PdSe (Pd(3) site, shorter pair, for Pd-Se) | measured | bond length 2.39 Å
Na8Al6Si6O24Br2 (sodalite, for Na-O) | measured | bond length 2.356 Å
Ca2Mn(PO4)2(H2O)2 (P-1, fairfieldite, shortest of four P-O distances, for P-O) | measured | bond length 1.514 Å
Tl2Mo6Se6 (hexagonal chain compound, mean of shortest intracluster distances, spread 0.03 A, for Mo-Mo) | measured | bond length 2.69 Å
Ni2SiO4 (Fd-3m, spinel, mean over the polyhedron, for Si-O) | measured | bond length 1.66 Å
Sn2F3Cl (mean over 3-coordinate Sn(II), for Sn-F) | measured | bond length 2.15 Å
RbBr (Fm-3m, rock-salt, for Rb-Br) | measured | bond length 3.428 Å
LuN (Fm-3m, rocksalt, for Lu-N) | measured | bond length 2.3825 Å
Na2Fe(CN)5(NO)(H2O)2 (Pnnm, Fe to nitrosyl N, for Fe-N) | measured | bond length 1.63 Å
NiSO4(H2O)6 (P41212, α, to water molecules I and II, for Ni-O) | measured | bond length 2.04 Å
CeNiSi2 (Cmcm, CeNiSi2 type, for Ni-Si) | measured | bond length 2.31 Å
SnO2 (P42/mnm, rutile, for Sn-O) | measured | bond length 2.06 Å